- Ge (for Au, 1000 to 1200 K): activation energy of diffusion (experimental) 242 kJ/mol
- Zn (hcp, self-diffusion, for Zn, in the basal plane): activation energy of diffusion (experimental) 102 kJ/mol
- Fe (Fm-3m, γ (fcc), for C): activation energy of diffusion (experimental) 136 kJ/mol
- Al2O3 (ceramic, Alsint ceramic, for H, 1273 to 1673 K): activation energy of diffusion (experimental) 79.99 kJ/mol
- Fe0.9165Si0.0835 (chemical diffusion, for Si, 1173 to 1373 K): activation energy of diffusion (experimental) 215.4 kJ/mol
- Fe (α and δ, chemical diffusion, for Sn, 1183 to 1680 K): activation energy of diffusion (experimental) 221 kJ/mol
- Eu (for Eu): activation energy of diffusion (experimental) 144 kJ/mol
- UO2 (for U, 1893 to 2283 K): activation energy of diffusion (experimental) 410.9 kJ/mol
- Ti0.984Co0.016 (for Ti, 1073 to 1723 K): activation energy of diffusion (experimental) 147.4 kJ/mol
- Fe (Fm-3m, austenite (gamma, fcc), for Fe, 1183 to 1673 K): activation energy of diffusion (experimental) 291.3 kJ/mol
- Cu (for Rh, 1023 to 1348 K): activation energy of diffusion (experimental) 243 kJ/mol
- Al (for Al): activation energy of diffusion (experimental) 144 kJ/mol
- ZrSiO4 (I41/amd, zircon, 3He, implanted, for He, along c): activation energy of diffusion (experimental) 148 kJ/mol
- Pb (for Au, 367 to 598 K): activation energy of diffusion (experimental) 39.1 kJ/mol
- Co0.433Ni0.567 (polycrystal, contains 0.1-0.2 Mg, for Ni): activation energy of diffusion (experimental) 267.1 kJ/mol
- Ag (for Cu, 973 to 1223 K): activation energy of diffusion (experimental) 193 kJ/mol
- Cu (chemical diffusion, 0.1 wt% Co, for Co, 800 to 1073 K): activation energy of diffusion (experimental) 213.5 kJ/mol
- U (γ, for La, 1123 to 1363 K): activation energy of diffusion (experimental) 233.2 kJ/mol
- W (polycrystal, for C, 373 to 673 K): activation energy of diffusion (experimental) 172 kJ/mol
- Ca2MgSi2O7 (akermanite, for O, along c, 1273 to 1573 K): activation energy of diffusion (experimental) 215 kJ/mol
- MgO (polycrystal, Si-doped (about 2000 ppm), sintered at 1450 C, high-temperature region, volume diffusion, for O, 1739 to 1813 K): activation energy of diffusion (experimental) 669.4 kJ/mol
- Ca2MgSi2O7 (akermanite, for O, along a, 1273 to 1573 K): activation energy of diffusion (experimental) 300 kJ/mol
- Cu (fcc, for Ag): activation energy of diffusion (experimental) 194.37 kJ/mol
- KAlSi3O8 (orthoclase, for Ar): activation energy of diffusion (experimental) 183 kJ/mol
- Ni (fcc, divacancy term of two-exponential fit, for Ni): activation energy of diffusion (experimental) 357 kJ/mol
- Ni (for Ni): activation energy of diffusion (experimental) 293 kJ/mol
- UO2 (low-dose ion implantation, for Cs): activation energy of diffusion (experimental) 418 kJ/mol
- Ti (P63/mmc, α, for Ti): activation energy of diffusion (experimental) 303 kJ/mol
- Fe (γ (fcc), interstitial diffusion, for C): activation energy of diffusion (experimental) 147 kJ/mol
- Sn (tetragonal, for Sn, along c, 455 to 500 K): activation energy of diffusion (experimental) 108.9 kJ/mol
- Cu (for D, 800 to 1100 K): activation energy of diffusion (experimental) 39.2 kJ/mol
- Fe (Fm-3m, fcc, for Mn): activation energy of diffusion (experimental) 283 kJ/mol